Experimental results

When RbCl (Fm-3m, rock salt) is measured, the unit cell is a = 6.6 Å. Researchers measured Fe2(Mo2O7)(SeO3)2(H2O) and found that its unit cell is a = 19.898 Å, b = 5.469 Å, c = 13.4 Å.